Ag was studied experimentally, and its valence band width equals 8.9 eV. ZnTe (Γ1 valence band bottom to valence band top) was studied experimentally, and its valence band width equals 13 eV.